Reported measurements

By experiment, one obtains for Pb0.6Ca0.4Fe0.5Nb0.5O3 (ceramic, perovskite, at microwave frequencies) a static permittivity of 154.
By experiment, one obtains for CaCO3 (R-3c, calcite, 300 K) a static permittivity of 8.